Laboratory data

By experiment, one obtains for K2TiBr6 (Fm-3m, powder, K2PtCl6 type) a unit cell of a = 10.35 Å.
Measurements on Fe2TiO4 (Fd-3m, spinel) yield a unit cell of a = 8.52 Å.